Experimental results

[lab-measured] MnO (500 K): volume thermal expansion coefficient = 38.5 10⁻⁶/K
[lab-measured] Mo (293 K): volume thermal expansion coefficient = 15 10⁻⁶/K
[lab-measured] Ca (298 K): volume thermal expansion coefficient = 75 10⁻⁶/K
[lab-measured] CO2 (Pa-3, 80 K): volume thermal expansion coefficient = 400 10⁻⁶/K